Measured properties

- Al2O3 (R-3c, sapphire, 10^4 to 9x10^9 Hz, along c, 773 K): static permittivity (experimental) 12.54